{"formula": "Be2SiO4 (298.15 K)", "source": "experimental", "standard entropy [J/(mol K)]": 64.19}
{"formula": "Fe0.947O (298 K)", "source": "experimental", "standard entropy [J/(mol K)]": 57.5}
{"formula": "Mg2SiO4 (Imma, wadsleyite, 298 K)", "source": "experimental", "standard entropy [J/(mol K)]": 86.4}
{"formula": "NiSi (orthorhombic, 298 K)", "source": "experimental", "standard entropy [J/(mol K)]": 44.4}
{"formula": "SiI4 (Pa-3, 298 K)", "source": "experimental", "standard entropy [J/(mol K)]": 258.1}
{"formula": "CaH2 (orthorhombic, 298 K)", "source": "experimental", "standard entropy [J/(mol K)]": 41.8}
{"formula": "BiI3 (298 K)", "source": "experimental", "standard entropy [J/(mol K)]": 224.7}
{"formula": "PbB4O7", "source": "experimental", "standard entropy [J/(mol K)]": 166.94}
{"formula": "NaBH4 (I)", "source": "experimental", "standard entropy [J/(mol K)]": 101.4}
{"formula": "FeSe2 (298 K)", "source": "experimental", "standard entropy [J/(mol K)]": 86.8}
{"formula": "Fe3O4 (298 K)", "source": "experimental", "standard entropy [J/(mol K)]": 151.46}
{"formula": "WSe2 (powder, heat capacity extrapolated from 60 K to 0 K, uncertain, 298.15 K)", "source": "experimental", "standard entropy [J/(mol K)]": 89.9}
{"formula": "Ca4Al2(OH)14(H2O)4 (AFm, 298 K)", "source": "experimental", "standard entropy [J/(mol K)]": 772.7}
{"formula": "Tl5Se2I (298 K)", "source": "experimental", "standard entropy [J/(mol K)]": 449}
{"formula": "CsClO3 (hexagonal)", "source": "experimental", "standard entropy [J/(mol K)]": 163}
{"formula": "NaF (298 K)", "source": "experimental", "standard entropy [J/(mol K)]": 51}
{"formula": "Ag2Se (α (naumannite))", "source": "experimental", "standard entropy [J/(mol K)]": 149.2}
{"formula": "PbO (yellow, 298 K)", "source": "experimental", "standard entropy [J/(mol K)]": 67.36}
{"formula": "Fe(OH)2 (trigonal)", "source": "experimental", "standard entropy [J/(mol K)]": 92}
{"formula": "TiB2 (298 K)", "source": "experimental", "standard entropy [J/(mol K)]": 28.49}
{"formula": "H3BO3 (298 K)", "source": "experimental", "standard entropy [J/(mol K)]": 90}
{"formula": "BaI2 (298 K)", "source": "experimental", "standard entropy [J/(mol K)]": 165.2}
{"formula": "Al2SiO5 (kyanite, 298 K)", "source": "experimental", "standard entropy [J/(mol K)]": 84.5}
{"formula": "CuTlTe2 (298 K)", "source": "experimental", "standard entropy [J/(mol K)]": 208}